Values from experiment

[lab-measured] K (298 K): heat capacity = 29.28 J/(mol K)
[lab-measured] GaSb (F-43m, sphalerite, 273.2 K): heat capacity = 48.16 J/(mol K)
[lab-measured] MgO: heat capacity = 37.22 J/(mol K)
[lab-measured] Zn (mean over 0 to 100 C, 273 to 373 K): heat capacity = 26 J/(mol K)
[lab-measured] S: heat capacity = 22.97 J/(mol K)
[lab-measured] Ho (column labelled Cv in source, 298 K): heat capacity = 27.2 J/(mol K)
[lab-measured] AlN (300 K): heat capacity = 29.6 J/(mol K)
[lab-measured] Mn (cubic, 293 K): heat capacity = 26.4 J/(mol K)